Laboratory data

Experiment gives Y3Al5O12 (bcc, 175 K) a thermal conductivity of 0.18 W/(cm K). Experiments find that BaTiO3 (polycrystal, 120 K) has a thermal conductivity of 0.098 W/(cm K).